Pb0.992Ge0.008Te (film, rhombohedral, cyclotron mass, T valley, B parallel c, spin up-up transition, n-type, transverse, 2 K) was studied experimentally, and its electron mass equals 0.027 m_e.
As measured, C (Fd-3m, diamond, transverse) is found to have an electron mass of 0.31 m_e.
HgSe (F-43m, zincblende, 298 K) was studied experimentally, and its electron mass equals 0.045 m_e.
As measured, GaAs (band edge, bulk) is found to have an electron mass of 0.0665 m_e.